Experimental results

By experiment, one obtains for Na (P63/mmc, α, hexagonal) a unit cell of a = 3.767 Å, c = 6.154 Å.